Reported measurements

- Al2O3 (R-3c, ceramic, corundum, 99.9% pure, 15-45 um grains, 293 K): thermal conductivity (experimental) 0.39 W/(cm K)
- Al2O3 (alumina): thermal conductivity (experimental) 0.292 W/(cm K)
- Cu (at least 99.9% pure, 10 K): thermal conductivity (experimental) 196 W/(cm K)
- Mn15Si26 (973 K): thermal conductivity (experimental) 0.042 W/(cm K)
- C (diamond, type IIa, provisional value, 373.2 K): thermal conductivity (experimental) 17 W/(cm K)
- SiC (ceramic): thermal conductivity (experimental) 0.81 W/(cm K)
- Au (at least 99.9% pure, 800 K): thermal conductivity (experimental) 2.92 W/(cm K)
- Al (highly purified specimen, 800 K): thermal conductivity (experimental) 2.18 W/(cm K)
- ZrC (ceramic, hot-pressed, 6.13 g/cm3, 11.0 wt% C, 873.2 K): thermal conductivity (experimental) 0.324 W/(cm K)
- Si: thermal conductivity (experimental) 1.64 W/(cm K)
- Y2O3 (Ia-3, doped with about 1 at.% Nd): thermal conductivity (experimental) 0.13 W/(cm K)
- C (polycrystal, graphite, HOPG, along a): thermal conductivity (experimental) 24 W/(cm K)
- Ca0.099Ba0.901TiO3 (sample density 5.6 g/cm3, 328.2 K): thermal conductivity (experimental) 0.0345 W/(cm K)
- Al2SiO4F2 (topaz, natural Brazil topaz, some OH may replace F, along c, 315.3 K): thermal conductivity (experimental) 0.177 W/(cm K)
- U3Si2 (tetragonal, 1073 K): thermal conductivity (experimental) 0.25 W/(cm K)
- Zn (273 K): thermal conductivity (experimental) 1.25 W/(cm K)
- CaO (300 K): thermal conductivity (experimental) 0.3 W/(cm K)
- HfO2 (specimen density and purity not reported, 818.2 K): thermal conductivity (experimental) 0.0163 W/(cm K)
- Al2O3 (ceramic, 99 wt% Al2O3 ceramic, 298 K): thermal conductivity (experimental) 0.314 W/(cm K)
- Ag (80 K): thermal conductivity (experimental) 4.71 W/(cm K)
- Ni0.3Zn0.7Fe2O4 (ceramic, large grained, density 5.1 g/cm3, in vacuum, 468 K): thermal conductivity (experimental) 0.0385 W/(cm K)
- Cr7C3 (film): thermal conductivity (experimental) 0.11 W/(cm K)
- Fe (bcc, 298 K): thermal conductivity (experimental) 0.804 W/(cm K)
- Si (298 K): thermal conductivity (experimental) 1.412 W/(cm K)
- Nb (873 K): thermal conductivity (experimental) 0.652 W/(cm K)
- InSb (273 K): thermal conductivity (experimental) 0.17 W/(cm K)
- Sr (Fm-3m, fcc, 298 K): thermal conductivity (experimental) 0.354 W/(cm K)
- Al2O3 (ceramic, 99.5% alumina): thermal conductivity (experimental) 0.3 W/(cm K)
- Be3Al2Si6O18 (P6/mcc, beryl, green natural crystal, along c, 754.2 K): thermal conductivity (experimental) 0.0552 W/(cm K)
- Si (at high temperature, not room temperature): thermal conductivity (experimental) 0.21 W/(cm K)
- InAs0.6P0.4 (1073 K): thermal conductivity (experimental) 0.05 W/(cm K)
- ThC2 (α, monoclinic, 623 K): thermal conductivity (experimental) 0.21 W/(cm K)